{"formula": "SrThO3 (perovskite)", "source": "measured", "unit cell": "a = 4.42 Å"}